Reported measurements

[lab-measured] ZrBr4 (triple point): melting point = 450 °C
[lab-measured] Be(NO3)2(H2O)4: melting point = 60.5 °C
[lab-measured] NaMnO4(H2O)3: melting point = 36 °C
[lab-measured] P4S7 (monoclinic): melting point = 308 °C
[lab-measured] Cu2O (cuprite): melting point = 1244 °C
[lab-measured] FeS: melting point = 1200 °C
[lab-measured] TiC (ceramic, 98% pure): melting point = 3140 °C
[lab-measured] Y3Si5 (incongruent): melting point = 1635 °C
[lab-measured] Os: melting point = 3045 °C
[lab-measured] VSi2 (hexagonal): melting point = 1700 °C
[lab-measured] NH4PH2O2: melting point = 200 °C
[lab-measured] Cu2MnSiS4 (incongruent): melting point = 1140 °C